Measured properties

formula, source, melting point [°C]
ZrO2 (cubic), experimental, 2800
Np (γ), experimental, 644
"CuInSe2 (I-42d, chalcopyrite)", experimental, 990
MgF2, experimental, 1252